## PbS (galena, along [111], 298 K)
Measured results
transverse speed of sound: 2.33 km/s

## FeAl2O4 (Fd-3m, spinel, polarised along [001], along [110])
Measured results
transverse speed of sound: 5.585 km/s

## RbBr (Fm-3m, polycrystal, B1)
Measured results
transverse speed of sound: 1.37 km/s

## InSb (F-43m, zincblende, perpendicular transverse mode, along [110])
Measured results
transverse speed of sound: 1.62 km/s

## Pb0.47Sn0.53Te (Fm-3m, NaCl type, polarised along [1-10], along [110], 298 K)
Measured results
transverse speed of sound: 2.66 km/s

## Sm0.6Gd0.4FeO3 (10 MHz shear wave, 298 K)
Measured results
transverse speed of sound: 4.6 km/s

## CaMgSi2O6 (diopside, displacement along [001], along [100])
Measured results
transverse speed of sound: 4.1 km/s

## Cu (fast mode, rho v^2 = C44, along [110])
Measured results
transverse speed of sound: 3 km/s

## NaF (cubic, 298 K)
Measured results
transverse speed of sound: 3.33 km/s

## Al2SiO4F2 (topaz)
Measured results
transverse speed of sound: 5.3 km/s

## Co (hexagonal, polarised along [010], along [100], 293 K)
Measured results
transverse speed of sound: 2.84 km/s

## MgTiO3 (R-3, polycrystal, ilmenite structure)
Measured results
transverse speed of sound: 4.49 km/s

## NaBr (Fm-3m, rock salt, Hill average of single-crystal elastic constants, 295 K)
Measured results
transverse speed of sound: 1.9 km/s

## SiC (ceramic, typical polycrystalline ceramic, density 3.16 g/cm3)
Measured results
transverse speed of sound: 7.57 km/s

## Na2Al2Si3O10(H2O)2 (natrolite, displacement along [010], along [101])
Measured results
transverse speed of sound: 3.73 km/s

## Fe (Im-3m, polycrystal, bcc)
Measured results
transverse speed of sound: 3.236 km/s